{"formula": "S (Fddd, α (orthorhombic), from X-ray cell)", "source": "experimental", "density [g/cm³]": 2.076}
{"formula": "CsAl(SO4)2(H2O)12 (X-ray density, 298 K)", "source": "experimental", "density [g/cm³]": 1.999}
{"formula": "Nb3Sn", "source": "experimental", "density [g/cm³]": 8.92}
{"formula": "BaMnO3 (P63/mmc, β, hexagonal)", "source": "experimental", "density [g/cm³]": 6.07}